Reported measurements

Q: What transverse speed of sound has been measured for TeO2 (P41212, paratellurite, polarized [010]; from elastic constants, along [100])?
A: 3317 m/s.